compound	linear thermal expansion coefficient (experimental) [10⁻⁶/K]
SiO2 (amorphous, flame fused quartz (Type II), 293 to 573 K)	0.59
GaAs (300 K)	5.8
LaGaO3	10.3
Te (313 K)	16.75
Al2O3 (R-3c, α (corundum), 1273 K)	8
CdAu (600 K)	19.7
(Yb0.25Y0.25Lu0.25Er0.25)2SiO5 (along c)	9.98
Al2SiO5 (sillimanite, along a, 298 to 1173 K)	2.3
Ti2S (η, 293 K)	10.5
SiO2 (amorphous, 253 to 473 K)	0.5
Mo (2000 K)	9.6
SrF2	17.6
GaN (hexagonal, average over temperature, in the basal plane)	5.6
Mo (500 K)	5.3
As2S3 (amorphous, bulk glass)	26.1
TiO2 (ceramic, not stated whether mean up to T, 1773 K)	9.1
Ni (commercially pure, Nickel 200, 298 K)	13.3
Mn3Ag0.2Ni0.8N (Pm-3m, polycrystal, antiperovskite, 240 to 280 K)	-26
Te (P3121, α (trigonal), along a, 298 to 701 K)	32
Gd (along a, 350 K)	5.5
NbB2 (along a)	5.9
AgCl (Fm-3m, NaCl type)	32.9
SiC	3.4
ZrMo2O8 (cubic, 11 to 573 K)	-4.9